Measured properties

[experimental] Li2Ge7O15 (Pbcn, X-ray density): density = 4.2 g/cm³
[experimental] TaB (orthorhombic, X-ray density): density = 14 g/cm³
[experimental] LiCoO2 (R-3m, layered, theoretical density): density = 5.1 g/cm³
[experimental] H2 (solid, solid molecular hydrogen, low temperature): density = 0.089 g/cm³
[experimental] Ca(OH)2 (portlandite): density = 2.3 g/cm³
[experimental] YAl3: density = 3.6 g/cm³
[experimental] VB (orthorhombic, theoretical (X-ray) density): density = 5.6 g/cm³
[experimental] Fe (bcc, high purity, 293 K): density = 7.9 g/cm³
[experimental] Ag2Ga2SiSe6 (α, tetragonal): density = 5.3 g/cm³
[experimental] KH2PO4 (I-42d, tetragonal): density = 2.3 g/cm³
[experimental] (AlF)2SiO4 (topaz, orthorhombic, 299 K): density = 3.6 g/cm³
[experimental] NOBF4 (orthorhombic, 298 K): density = 2.2 g/cm³
[experimental] Li7MnN4 (P-43n, cubic, CaF2-type superstructure): density = 2.4 g/cm³
[experimental] Al2O3 (ruby, ruby (Cr-doped)): density = 4 g/cm³
[experimental] NiSb (hexagonal): density = 8.2 g/cm³
[experimental] Al (polycrystal, 99.6% commercial purity): density = 2.7 g/cm³
[experimental] In2Te: density = 6.5 g/cm³
[experimental] SrSO4 (celestite): density = 4 g/cm³
[experimental] CaFe3(SiO4)2(OH) (ilvaite): density = 4 g/cm³
[experimental] MnWO4 (P2/c, wolframite, 298 K): density = 7.2 g/cm³
[experimental] H2MoO4(H2O) (288 K): density = 3.1 g/cm³
[experimental] Al2SiO5 (Pnma, sillimanite, calculated from unit cell): density = 3.3 g/cm³
[experimental] Ca(Cr0.5Nb0.5)O3 (perovskite-type): density = 4.7 g/cm³
[experimental] PtP2O7: density = 4.8 g/cm³